{"formula": "BaMgF4 (isothermal, 293 K)", "source": "measured", "piezoelectric coefficient d12 [pC/N]": 2.5}
{"formula": "BaMgF4 (isothermal, 293 K)", "source": "measured", "piezoelectric coefficient d12 [pC/N]": 2.5}